Reported measurements

compound & method & Curie temperature [K] \\
\hline
CoCrFeMnNi (ferromagnetic-type transition below a spin-glass transition at 93 K) & experiment & 38 \\